Experimental results

Task: give the experimental result for FeBO3 (R-3c, calcite, canted, easy-plane weak ferromagnet).
Answer: magnetic order antiferromagnetic

Q: What magnetic order has been measured for FeCl2 (ferromagnetic layers coupled antiferromagnetically)?
A: antiferromagnetic.

Task: give the experimental result for DyRhIn5 (P4/mmm, HoCoGa5 type, c-axis moment component, below 28.1 K).
Answer: magnetic order antiferromagnetic

Task: give the experimental result for MnAu2 (metamagnetic, ferromagnetic in high applied field).
Answer: magnetic order antiferromagnetic

Task: give the experimental result for GdFe2Si2.
Answer: magnetic order antiferromagnetic

Q: What magnetic order has been measured for ZnFe2O4 (spinel, helical, moments in (001) plane, tetragonally distorted below transition)?
A: antiferromagnetic.

Q: What magnetic order has been measured for Fe9S10 (pyrrhotite)?
A: antiferromagnetic.

Task: give the experimental result for VOMoO4 (tetragonal).
Answer: magnetic order antiferromagnetic

Q: What magnetic order has been measured for LaFeO3 (Pnma, orthorhombic perovskite, Pbnm)?
A: antiferromagnetic.

Q: What magnetic order has been measured for GeNMn3 (T4 tetragonal)?
A: ferrimagnetic.

Q: What magnetic order has been measured for Cr0.944Fe0.051Mn0.005?
A: antiferromagnetic.

Task: give the experimental result for Ga0.9Mn0.1As (film).
Answer: magnetic order ferromagnetic

Task: give the experimental result for NiCO3 (R-3c, trigonal, canted, weak ferromagnetic moment).
Answer: magnetic order antiferromagnetic

Q: What magnetic order has been measured for NdGa2 (P6/mmm, AlB2 type)?
A: antiferromagnetic.

Q: What magnetic order has been measured for La0.667Sr0.333MnO3?
A: ferromagnetic.

Task: give the experimental result for LaMn2Si2.
Answer: magnetic order ferromagnetic